ScBO3 (R-3c, calcite) by measurement -> density 3.47 g/cm³
Ca7(SiO4)3F1.4(OH)0.6 (Pnma, fluorchegemite, calculated from X-ray cell) by measurement -> density 2.91 g/cm³
MgAl2O4 by measurement -> density 3.6 g/cm³
Te (printed as specific gravity) by measurement -> density 6.26 g/cm³
PbCO3 (orthorhombic) by measurement -> density 6.582 g/cm³
CaNdAlO4 (I4/mmm, K2NiF4 type) by measurement -> density 5.52 g/cm³
KI (297 K) by measurement -> density 3.04 g/cm³
Zn (approximate average value, 277 K) by measurement -> density 7.1 g/cm³